Reported measurements

When Al23O27N5 (ceramic, AlON, at 35-45 GHz) is measured, the static permittivity is 9.19.

Researchers measured PbZn0.3033Nb0.6067Ti0.09O3 (rhombohedral perovskite, constant strain (clamped), poled along [111], along [111], 298 K) and found that its static permittivity is 2200.

When SiO2 (amorphous, film) is measured, the static permittivity is 4.2.

When BaTiO3 (constant stress, along poling axis) is measured, the static permittivity is 1700.

When Ca5Ta4TiO17 (ceramic, at 4.2 GHz) is measured, the static permittivity is 40.1.

Researchers measured BaCo1.2Ti1.2Fe9.6O19 (ceramic, M-type hexaferrite, real part at 10 MHz, sintered at 900 C, some porosity) and found that its static permittivity is 10.75.

Researchers measured SiO2 (α-quartz, in the basal plane) and found that its static permittivity is 4.52.

When SiO2 (amorphous, film, grown by high-temperature dry oxidation) is measured, the static permittivity is 3.9.

Researchers measured BaTiO3 (ceramic, tetragonal perovskite, at 10 kHz, 1200 nm grain size, 343 K) and found that its static permittivity is 2520.

Researchers measured La0.7333Ti0.8Al0.2O3 (ceramic, at 5.4 GHz) and found that its static permittivity is 53.9.

When BaTiO3 (ceramic, eps33, constant stress (free), poled ceramic, along poling axis, along c) is measured, the static permittivity is 1700.

When LiH3(SeO3)2 (epsilon11 component, 298 K) is measured, the static permittivity is 13.

When KAl2(AlSi3O10)(OH)2 (muscovite, at 1 kHz, ruby mica, 299 K) is measured, the static permittivity is 5.4.

Researchers measured TiO2 (film, grown by atomic layer epitaxy) and found that its static permittivity is 60.

Researchers measured Sm2Zr2O7 (ceramic) and found that its static permittivity is 20.5.

When PbYb0.3Nb0.3Ti0.4O3 (film, epitaxial film, out-of-plane, along [001]) is measured, the static permittivity is 1000.

Researchers measured GaN (wurtzite, along c) and found that its static permittivity is 10.4.

When BaTiO3 (tetragonal, constant stress (unclamped), along c) is measured, the static permittivity is 168.

When Zr0.91Sn0.09TiO4 (ceramic, cation-disordered, at 8.7 GHz) is measured, the static permittivity is 38.6.

When Pb0.98Sr0.02ZrO3 (ceramic) is measured, the static permittivity is 103.

Researchers measured CdS (hexagonal 6mm, constant stress (free), in the basal plane) and found that its static permittivity is 9.35.

When AlN (commercial packaging insulator) is measured, the static permittivity is 9.

Researchers measured LiNbO3 (effective value for high-frequency thickness-mode transducer, along a) and found that its static permittivity is 44.

When BaTiO3 (amorphous, film, quasi-amorphous polar film, approximate) is measured, the static permittivity is 33.